Measured properties

Researchers measured EuFe1.9Co0.1As2 (ordering of Eu2+ moments) and found that its Néel temperature is 14.8 K.
Researchers measured FeUO4 (orthorhombic) and found that its Néel temperature is 55 K.